NH4H2AsO4 (at 656.3 nm, tetragonal, paraelectric, along c) by measurement -> refractive index 1.5186
Be3Al2(SiO3)6 (at 589.3 nm, beryl, emerald, approximate, varies between samples, in the basal plane) by measurement -> refractive index 1.581
ZnCO3 (at 589 nm, smithsonite, along c) by measurement -> refractive index 1.62
Al2O3 (at 589 nm, γ) by measurement -> refractive index 1.733
Al2SiO5 (at 589 nm, andalusite, mean of the principal indices) by measurement -> refractive index 1.64
Cu (at 633 nm) by measurement -> refractive index 0.14
Na2SbF5 (at 589 nm, least principal value) by measurement -> refractive index 1.435
CdGeP2 (I-42d, at 10600 nm, chalcopyrite) by measurement -> refractive index 3.15
Mg(UO2)2(AsO4)2(H2O)10 (P42/n, at 589 nm, novacekite II, natural, anomalously biaxial, least principal value) by measurement -> refractive index 1.62
Co(NO3)2(H2O)6 (at 589 nm, greatest principal value) by measurement -> refractive index 1.547
Co3(AsO4)2(H2O)8 (C2/m, at 589 nm, erythrite, greatest principal value) by measurement -> refractive index 1.701
Na4B10O17(H2O)7 (at 589 nm, nasinite, least principal value) by measurement -> refractive index 1.494